Values from experiment

Pb0.36Ca0.64Fe0.5333W0.0667Nb0.4O3 (ceramic, microwave frequency) by measurement -> static permittivity 71.4
SiO2 (quartz, along c) by measurement -> static permittivity 4.9
Na0.9Ba0.1Nb0.9Ti0.1O3 (ceramic, perovskite, 298 K) by measurement -> static permittivity 1000
BaTiO3 (ceramic, bulk ceramic) by measurement -> static permittivity 1400
Si (intrinsic) by measurement -> static permittivity 12
InP by measurement -> static permittivity 12.7
GdScO3 (film, epitaxial film, 10 kHz to 1 MHz) by measurement -> static permittivity 20
Nd3Ga5O12 (garnet) by measurement -> static permittivity 12.19
BaMgF4 (constant strain, along a) by measurement -> static permittivity 14
BaTiO3 (ceramic, poled, clamped (constant strain), along c, 298 K) by measurement -> static permittivity 1260
HfO2 (amorphous, film, ALD film on Si, Mo electrode) by measurement -> static permittivity 17.7
Al2O3 (film, gaseously anodized film) by measurement -> static permittivity 8.5
CaMg(CO3)2 (dolomite, radio frequency, along c) by measurement -> static permittivity 6.11
Li2SO4(H2O) (monoclinic, component 11, along Cartesian X axis) by measurement -> static permittivity 5.6
GaAs (cubic, 298 K) by measurement -> static permittivity 12.8
KH2PO4 (along a, 298 K) by measurement -> static permittivity 42
BaZrO3 (at microwave frequency) by measurement -> static permittivity 35
Ba0.7Sr0.3TiO3 (film, undoped, at zero bias field) by measurement -> static permittivity 1106
CsCl by measurement -> static permittivity 6.8
LiNbO3 (eps22, unclamped, 2% ZrO2-doped, in the basal plane, 298 K) by measurement -> static permittivity 72
Bi3NbO7 (ceramic, microwave frequency) by measurement -> static permittivity 91
ZnO (P63mc, wurtzite, along c) by measurement -> static permittivity 10.2
MgO (cubic) by measurement -> static permittivity 9.6
KTaO3 (ceramic, low-temperature maximum, hot-pressed, at least 95% dense, double calcined) by measurement -> static permittivity 4080
BaTiO3 (ceramic, 298 K) by measurement -> static permittivity 5000
Ba2Ti9O20 (ceramic, at microwave frequency, citrate sol-gel powder) by measurement -> static permittivity 37
SiO2 (amorphous, fused silica, low frequency, 298 K) by measurement -> static permittivity 3.8
PbZr0.52Ti0.48O3 (ceramic, undoped, sintered density 7.49 g/cm3) by measurement -> static permittivity 989
AlN (ceramic, at 10 MHz, 298 K) by measurement -> static permittivity 8.5
CsCl (Pm-3m, CsCl structure, 75 K) by measurement -> static permittivity 6.79
Na0.376Bi0.376Ba0.048Sr0.2TiO3 (ceramic, perovskite, at 1 kHz, relaxor ceramic) by measurement -> static permittivity 2711
PbZr0.52Ti0.48O3 (film, DC magnetron sputtered film) by measurement -> static permittivity 194